Laboratory data

formula & method & extinction coefficient \\
\hline
TiO2 (film, at 600 nm) & experiment & 0.03 \\